Reported measurements

According to lab measurements, Al2Mg2Al(Si3AlO10)(OH)8 (sudoite) has a unit cell of a = 5.21 Å, b = 9.02 Å, c = 14 Å. In the laboratory, Cu0.5Pd0.5 (cF4, high-temperature) shows a unit cell of a = 3.77 Å. According to lab measurements, Yb (Fm-3m, fcc, 296 K) has a unit cell of a = 5.484 Å. In the laboratory, MnHg (powder, body-centred tetragonal, 93 K) shows a unit cell of a = 3.288 Å, c = 3.313 Å. In the laboratory, AgOsF6 (tetragonal, KNbF6 type) shows a unit cell of a = 4.92 Å, c = 9.58 Å. In the laboratory, Pb2Fe2Si2O9 (melanotekite, synthetic) shows a unit cell of a = 6.93 Å, b = 10.98 Å, c = 10.06 Å. In the laboratory, SrB6 (cP7) shows a unit cell of a = 4.2 Å. According to lab measurements, Cd2SiO4 has a unit cell of a = 9.805 Å, b = 11.807 Å, c = 6.013 Å. In the laboratory, Hg2(NO3)2(H2O)2 (monoclinic) shows a unit cell of a = 8.64 Å, b = 7.52 Å, c = 6.3 Å. According to lab measurements, CuLa3SnS7 (hexagonal) has a unit cell of a = 10.27 Å. In the laboratory, NaLaSe2 (R-3m, α-NaFeO2 type, hexagonal axes) shows a unit cell of a = 4.348 Å, c = 20.79 Å. According to lab measurements, NpH2 (Fm-3m, fluorite) has a unit cell of a = 5.343 Å. In the laboratory, FePb3Sn4Sb2S14 (cylindrite, H component subcell of misfit layer structure) shows a unit cell of a = 11.71 Å, b = 3.67 Å, c = 6.32 Å. According to lab measurements, ZrGe (FeB type) has a unit cell of a = 7.075 Å, b = 3.904 Å, c = 5.396 Å. According to lab measurements, NaCl (host lattice for dilute Eu2+ doping) has a unit cell of a = 5.64 Å. In the laboratory, Np (P4212, β, above 280 °C) shows a unit cell of a = 4.883 Å, c = 3.389 Å. According to lab measurements, NH4Cl (powder, solid) has a unit cell of a = 3.876 Å. In the laboratory, PbLu3Ta6Br15O6 (powder, cubic) shows a unit cell of a = 14.374 Å. According to lab measurements, CuAg2(PO3)4 has a unit cell of a = 9.524 Å, b = 13.18 Å, c = 7.771 Å. According to lab measurements, Pb(OH)Cl (laurionite) has a unit cell of a = 7.11 Å, b = 9.72 Å, c = 4.06 Å. According to lab measurements, Fe5C2 (chi carbide, monoclinic Mn5C2 type) has a unit cell of a = 11.56 Å, b = 4.573 Å, c = 5.058 Å. According to lab measurements, Nd2Al0.5Si2.5O3.5N3.5 (tetragonal M' phase) has a unit cell of c = 5.039 Å. According to lab measurements, Ba0.97Mg0.03Ti2O5 (polycrystal) has a unit cell of a = 16.903 Å, b = 3.932 Å, c = 9.41 Å. In the laboratory, H2SeO4 (orthorhombic) shows a unit cell of a = 8.17 Å, b = 8.52 Å, c = 4.61 Å.